Na2SrSiS4 possesses a band gap of 3.87 eV.

KMo6S8 is a metal, with no band gap.